Values from experiment

## Nd2(SO4)3
Experimental results
formation enthalpy: -928.2 kcal/mol

## P2O5 (298 K)
Experimental results
formation enthalpy: -365.7 kcal/mol